Laboratory data

CoO (Fm-3m, rock salt, Hill average from single-crystal constants, 300 K) by measurement -> shear modulus 72 GPa
Fe (polycrystal, commercial purity) by measurement -> shear modulus 80.2 GPa